Measured properties

[experimental] Ca3Cu5Si9O26 (liebauite): unit cell = a = 10.16 Å, b = 10.001 Å, c = 19.973 Å
[experimental] MnO2 (P42/mnm, rutile): unit cell = c = 2.89 Å
[experimental] RbCa2NaNb4O13 (powder, tetragonal cell, 298 K): unit cell = a = 3.869 Å, c = 18.859 Å
[experimental] PuFe2 (Fd-3m, powder, C15, Pu-rich phase limit): unit cell = a = 7.189 Å
[experimental] Al23N5O27 (γ): unit cell = a = 7.943 Å
[experimental] Al2O3 (R-3c): unit cell = a = 4.761 Å, c = 12.994 Å
[experimental] TiC0.82 (298 K): unit cell = a = 4.331 Å
[experimental] (NH4)2CdNi(NO2)6 (J2_1 or related structure): unit cell = a = 10.41 Å
[experimental] BeF2 (low cristobalite type): unit cell = c = 6.74 Å
[experimental] K4MnCl6 (R-3c, chlormanganokalite): unit cell = a = 11.93 Å, c = 14.81 Å
[experimental] BaBi0.25Pb0.75O3 (ceramic, perovskite, pseudo-monoclinic cell, pseudo-monoclinic perovskite subcell, a = c, 293 K): unit cell = a = 4.284 Å, b = 4.27 Å, c = 4.284 Å
[experimental] NaVPO4F (I4/mmm, tetragonal): unit cell = a = 6.387 Å, c = 10.734 Å
[experimental] Cr2Se3 (powder, M (monoclinic, I2/m), I2/m setting): unit cell = a = 6.227 Å, b = 3.582 Å, c = 11.528 Å
[experimental] Pr (α, h.c.p. (c = 11.835 A), 298 K): unit cell = a = 3.672 Å, c = 11.835 Å
[experimental] (CuCl)LaNb2O7 (powder, tetragonal layered perovskite): unit cell = a = 3.879 Å, c = 11.728 Å
[experimental] Cr (99.4% Cr, 0.5% O, 288 K): unit cell = a = 2.884 Å